Measured properties

compound	piezoelectric coefficient e13 (lab-measured) [C/m²]
BaMgF4 (isothermal, 293 K)	0.063